W2C (hexagonal close-packed, directly measured density) by measurement -> density 17.2 g/cm³
NaAl3(PO4)2(OH)4 (brazilianite, specific gravity) by measurement -> density 2.94 g/cm³